Reported measurements

By experiment, one obtains for Mn7(AsO4)2(OH)8 (P21/c, allactite, calculated from lattice constants) a density of 3.94 g/cm³.

By experiment, one obtains for La4O4Se3 (Amm2) a density of 6.1 g/cm³.

Measurements on VC (fcc, from lattice parameter) yield a density of 5.83 g/cm³.

Measurements on Ta3B4 (Immm, D7b, orthorhombic) yield a density of 13.5 g/cm³.

Measurements on Nb2SnC yield a density of 8.4 g/cm³.

Measurements on SnI4(S8)2 (monoclinic, metastable modification) yield a density of 2.8 g/cm³.

Measurements on Yb2O3 (Ia-3, cubic) yield a density of 9.215 g/cm³.

By experiment, one obtains for MgO (Fm-3m, ceramic, NaCl type, indicative value) a density of 3.6 g/cm³.

By experiment, one obtains for Y2O3 (cubic, X-ray density) a density of 5.03 g/cm³.

Measurements on C (film, sputtered at 6 mtorr Ar, 0.11 um thick) yield a density of 2.1 g/cm³.

Measurements on NiLi2F4 (Fd-3m, inverse spinel) yield a density of 3.44 g/cm³.

Measurements on MnO2 (pyrolusite) yield a density of 5.234 g/cm³.

By experiment, one obtains for EuGe2 (hexagonal) a density of 6.67 g/cm³.

Measurements on Mg6Al2(OH)16CO3(H2O)4 (hydrotalcite, natural mineral) yield a density of 2.06 g/cm³.

Measurements on Fe3(PO4)2(OH)3(H2O)5 (ferristrunzite, measured specific gravity) yield a density of 2.5 g/cm³.

Measurements on GeAsSe (Pnna, X-ray density) yield a density of 5.03 g/cm³.

Measurements on CuAg3Pb4Sb12S24 (nakaséite, calculated from X-ray cell) yield a density of 5.379 g/cm³.

By experiment, one obtains for Na2CO3 a density of 2.55 g/cm³.

By experiment, one obtains for ZnO (wurtzite) a density of 5.606 g/cm³.

Measurements on Pb3.45Sb2.55S6.55Cl1.45 (orthorhombic, calculated from X-ray cell) yield a density of 6.016 g/cm³.

Measurements on NaAl3Si3O10(OH)2 (paragonite, approximate, natural mineral) yield a density of 2.89 g/cm³.

By experiment, one obtains for W (monofilament) a density of 19.38 g/cm³.

By experiment, one obtains for Mn3Sm2(NO3)12(H2O)24 (273 K) a density of 2.188 g/cm³.

Measurements on Bi (bulk metal, given as specific gravity) yield a density of 9.8 g/cm³.

By experiment, one obtains for Na2ZnSn2S6 (orthorhombic, calculated from X-ray cell) a density of 3.239 g/cm³.

Measurements on MgSO4(H2O) (C2/c, kieserite, X-ray density from cell) yield a density of 2.589 g/cm³.

Measurements on MgCl2(H2O)6 (C2/m, bischofite) yield a density of 1.56 g/cm³.

By experiment, one obtains for MgSO4 (orthorhombic, calculated crystallographic density) a density of 2.908 g/cm³.

By experiment, one obtains for Al (173.2 K) a density of 2.7187 g/cm³.

By experiment, one obtains for CdSiAs2 (I-42d, chalcopyrite, 298 K) a density of 5.12 g/cm³.

By experiment, one obtains for Li2CoGeS4 (orthorhombic, calculated from X-ray cell) a density of 2.872 g/cm³.

By experiment, one obtains for H2O (hexagonal ice) a density of 0.918 g/cm³.